Measured properties

formula	breakdown field (lab-measured) [MV/cm]
Al0.45Y1.55O3 (film, approximate, solution-processed, annealed at 400 C, 35-40 nm thick)	5
Ta2O5 (film, anodic 2200 A film, evaporated Sb counterelectrode, onset of current increase)	3.4
Al2O3 (ceramic, AC, 99.5% pure, porosity below 1%, 298 K)	0.15
AlN (P63mc, film, wurtzite, epitaxial, pulsed laser deposited)	5
GaAs (F-43m, zincblende, 298 K)	0.5
BeO (ceramic, 99% purity ceramic)	0.14
AlN (film, partly crystalline film on GaN, MIS structure, low-temperature growth)	1
HfO2 (film, intrinsic, approximate)	4